According to lab measurements, Fe2(MoO4)3 (P21/c, powder, monoclinic, average over the Fe sites, for Fe, 2 K) has an ordered moment of 4.34 μB.